Reported measurements

| formula | heat capacity [J/(mol K)], experimental |
|---|---|
| Pr | 28.5 |
| P (298 K) | 23 |
| Ag2S (298 K) | 76.5 |
| CaC2 (298 K) | 62.3 |
| Nd2O3 (298 K) | 111.6 |
| Y2O3 (mean over 0-100 C, 273 to 373 K) | 96.95 |
| ZrCl4 (298.15 K) | 119.8 |
| Pt (273 K) | 25.81 |